Values from experiment

Researchers measured CuAsS (lautite, for As-As) and found that its bond length is 2.51 Å.